Values from experiment

Ag (film, equilibrated at 300 C) | experimental | work function 4.38 eV
Si (clean surface) | experimental | work function 4.8 eV
YB6 | experimental | work function 2.54 eV
W (polycrystal, clean) | experimental | work function 4.52 eV
Ca24Al28O64 (amorphous, film, C12A7 electride, approximate value) | experimental | work function 3 eV
AlSb ((110) face, p-type, cleaved facet) | experimental | work function 4.86 eV
Ba (approximate) | experimental | work function 2.52 eV
EuTe (Fm-3m) | experimental | work function 3.6 eV
Sm2O3 (apparent (Richardson) work function) | experimental | work function 2.98 eV
Cs11O3 (approximate) | experimental | work function 1.35 eV
SnO2 (film, 7.5% Mg-doped, spin-coated) | experimental | work function 5.47 eV
NiO (Richardson constant A = 9.1e-2 A/cm2/K2) | experimental | work function 4.87 eV